CO (solid) by measurement -> heat of fusion 0.8386 kJ/mol
Hg (solid) by measurement -> heat of fusion 2.297 kJ/mol
SrI2 by measurement -> heat of fusion 19.66 kJ/mol
NaCN by measurement -> heat of fusion 8.787 kJ/mol
CaB4O7 (P21/c) by measurement -> heat of fusion 113.39 kJ/mol
KF (cubic) by measurement -> heat of fusion 29.3 kJ/mol
Co by measurement -> heat of fusion 16.2 kJ/mol
TlF by measurement -> heat of fusion 13.87 kJ/mol
OsF6 by measurement -> heat of fusion 7.5 kJ/mol
MgZn2 by measurement -> heat of fusion 42.9 kJ/mol
Nb2O5 by measurement -> heat of fusion 101.3 kJ/mol
Cu2O by measurement -> heat of fusion 64.768 kJ/mol
MoCl4 (β) by measurement -> heat of fusion 21.6 kJ/mol
Ga by measurement -> heat of fusion 5.588 kJ/mol
AlCl3 by measurement -> heat of fusion 36 kJ/mol
WCl5 (difference of vaporisation and sublimation enthalpies, uncertainty 4.2) by measurement -> heat of fusion 20.573 kJ/mol